Reported measurements

Researchers measured CaAl2Si6O16(H2O)4 (yugawaralite) and found that its unit cell is a = 6.729 Å.
When KMnBP2O8(H2O)3 (hexagonal) is measured, the unit cell is c = 15.931 Å.
When Se (Se structure, hexagonal) is measured, the unit cell is a = 4.35 Å, c = 4.95 Å.
When CdCrF5 (CaFeF5 type) is measured, the unit cell is a = 5.42 Å, b = 9.98 Å, c = 7.47 Å.
When Ba0.5NbO3 (orthorhombic, annealed) is measured, the unit cell is a = 12.17 Å, b = 10.25 Å, c = 3.94 Å.
When PbSb4Te7 (trigonal) is measured, the unit cell is a = 4.306 Å, c = 24.017 Å.
Researchers measured GaSe (hexagonal) and found that its unit cell is c = 15.95 Å.
Researchers measured NaCrSe2 (F5_1 type) and found that its unit cell is a = 3.71 Å, c = 20.29 Å.